Experimental results

Task: give the experimental result for FeS (pyrrhotite, congruent melting composition slightly richer in S than FeS).
Answer: melting point 1190 °C

Task: give the experimental result for Th2S3.
Answer: melting point 1950 °C

Task: give the experimental result for KAlSi3O8 (microcline).
Answer: melting point 1170 °C

Q: What melting point has been measured for W2C (β', ε-Fe3N type)?
A: 2785 °C.

Task: give the experimental result for TlNO3.
Answer: melting point 206 °C

Q: What melting point has been measured for Re (P63/mmc, hcp)?
A: 3167 °C.

Task: give the experimental result for Ba(VO3)2.
Answer: melting point 707 °C

Task: give the experimental result for ReO2F2.
Answer: melting point 156 °C

Task: give the experimental result for Ir.
Answer: melting point 2458 °C

Q: What melting point has been measured for Ca(PO3)2?
A: 984 °C.

Q: What melting point has been measured for CsICl2 (trigonal)?
A: 230 °C.

Task: give the experimental result for Se (α-Se8, monoclinic, approximate, metastable phase, rapid heating, with decomposition).
Answer: melting point 155 °C